{"formula": "Ni0.8097Mn0.18Mo0.0103 (for Mn)", "source": "lab-measured", "diffusion prefactor D0 [cm²/s]": 9.23}
{"formula": "Na (bcc, divacancy term of two-exponential fit, for Na)", "source": "lab-measured", "diffusion prefactor D0 [cm²/s]": 0.29}
{"formula": "TiO2 (polycrystal, for Fe, 1043 to 1273 K)", "source": "lab-measured", "diffusion prefactor D0 [cm²/s]": 0.192}
{"formula": "Au0.51Zn0.49 (β', for Zn, 701 to 923 K)", "source": "lab-measured", "diffusion prefactor D0 [cm²/s]": 0.84}
{"formula": "Pb (for Pb, 473 to 596 K)", "source": "lab-measured", "diffusion prefactor D0 [cm²/s]": 0.995}
{"formula": "GaAs (2e+18 carriers per cm³, n-type, for Sn)", "source": "lab-measured", "diffusion prefactor D0 [cm²/s]": 9.43e-08}
{"formula": "Ni0.62Cr0.38 (fcc, for Ni, 1163 to 1633 K)", "source": "lab-measured", "diffusion prefactor D0 [cm²/s]": 0.004}
{"formula": "Ti (alpha, for Cr, in the basal plane, 875 to 1123 K)", "source": "lab-measured", "diffusion prefactor D0 [cm²/s]": 0.02}